formula, source, diffusion prefactor D0 [cm²/s]
"Si (interstitial component, for Pd, 975 to 1593 K)", measured, 0.0003